composition, source, saturation magnetostriction [10⁻⁶]
"Co (P63/mmc, hcp, approximate)", lab-measured, -60
"Ni (fcc, along [111], 298 K)", lab-measured, -24
"Ni0.720Fe0.280 (73 wt% Ni, quenched, along [100])", lab-measured, 15
"Fe (derived from difference between saturation and remanence, along [111])", lab-measured, -18.8
"Fe2.4Ti0.6O4 (titanomagnetite, along [111])", lab-measured, 95.4
"Tb3Fe5O12 (along [111], 78 K)", lab-measured, 560
"Fe0.988Sn0.012 (along [100], 293 K)", lab-measured, 13
"Mn0.10Fe2.90O4 (along [111], 293 K)", lab-measured, 75